TiB2 (P6/mmm, C32 hexagonal) was studied experimentally, and its linear thermal expansion coefficient equals 8.3 10⁻⁶/K.
HfN (cubic) was studied experimentally, and its linear thermal expansion coefficient equals 6.9 10⁻⁶/K.
As measured, Bi (in the basal plane) is found to have a linear thermal expansion coefficient of 11 10⁻⁶/K.
As measured, LiFePO4 (powder, along b, 300 to 773 K) is found to have a linear thermal expansion coefficient of 15 10⁻⁶/K.
As measured, Sn (200 K) is found to have a linear thermal expansion coefficient of 20 10⁻⁶/K.
As measured, Al2O3 (ceramic, 99.5% alumina, bulk density 3.85 g/cm3, 373 to 973 K) is found to have a linear thermal expansion coefficient of 8.1 10⁻⁶/K.
Co (hexagonal, measured at 60 C, reduced to room temperature, in the basal plane, 298 K) was studied experimentally, and its linear thermal expansion coefficient equals 12 10⁻⁶/K.
TaSi2 (293 to 1273 K) was studied experimentally, and its linear thermal expansion coefficient equals 8.9 10⁻⁶/K.
As measured, Pd3Sn (400 K) is found to have a linear thermal expansion coefficient of 13 10⁻⁶/K.
As measured, SiO2 (quartz, along c, 313 K) is found to have a linear thermal expansion coefficient of 7.8 10⁻⁶/K.
As measured, Nb0.985Re0.015 (provisional smoothed values, annealed, 1400 K) is found to have a linear thermal expansion coefficient of 8.4 10⁻⁶/K.
BeO (axis average (2a+c)/3, 301 to 1405 K) was studied experimentally, and its linear thermal expansion coefficient equals 9.6 10⁻⁶/K.
Si (fcc lattice, 293 K) was studied experimentally, and its linear thermal expansion coefficient equals 2.5 10⁻⁶/K.
As measured, LiAlSi2O6 (polycrystal, beta-spodumene, 293 to 1273 K) is found to have a linear thermal expansion coefficient of 0.9 10⁻⁶/K.
Pu (alpha, 298 K) was studied experimentally, and its linear thermal expansion coefficient equals 54 10⁻⁶/K.
As measured, NaCl (Fm-3m, rock-salt, 2.735 K) is found to have a linear thermal expansion coefficient of 0.0023 10⁻⁶/K.
Nb (Im-3m, bcc, 298 to 1273 K) was studied experimentally, and its linear thermal expansion coefficient equals 8.3 10⁻⁶/K.
ZrSiO4 (zircon, along a, 298 K) was studied experimentally, and its linear thermal expansion coefficient equals 1.9 10⁻⁶/K.
GaN (P63mc, wurtzite, high temperature, along a) was studied experimentally, and its linear thermal expansion coefficient equals 5.6 10⁻⁶/K.
V (1073 K) was studied experimentally, and its linear thermal expansion coefficient equals 11 10⁻⁶/K.
As measured, YSi2 (approximate, 473 K) is found to have a linear thermal expansion coefficient of 9 10⁻⁶/K.
Mn (β) was studied experimentally, and its linear thermal expansion coefficient equals 43 10⁻⁶/K.
Th (500 K) was studied experimentally, and its linear thermal expansion coefficient equals 12 10⁻⁶/K.
As measured, Pb is found to have a linear thermal expansion coefficient of 31 10⁻⁶/K.
As measured, Mg2SiO4 (forsterite, along c, 300 K) is found to have a linear thermal expansion coefficient of 9.8 10⁻⁶/K.
As measured, PrSi (293 to 823 K) is found to have a linear thermal expansion coefficient of 11 10⁻⁶/K.
Y3Fe4Al1O12 (polycrystal, garnet, 298 K) was studied experimentally, and its linear thermal expansion coefficient equals 8.4 10⁻⁶/K.
As measured, InAs (298 K) is found to have a linear thermal expansion coefficient of 4.5 10⁻⁶/K.
Nd (polycrystal, 100 K) was studied experimentally, and its linear thermal expansion coefficient equals 6.5 10⁻⁶/K.
Si (1400 K) was studied experimentally, and its linear thermal expansion coefficient equals 4.6 10⁻⁶/K.
As measured, Mo (purity 99.5-99.95%, 196.8 K) is found to have a linear thermal expansion coefficient of 4.6 10⁻⁶/K.
W (polycrystal, cold-worked rod, not annealed, 273 to 773 K) was studied experimentally, and its linear thermal expansion coefficient equals 5 10⁻⁶/K.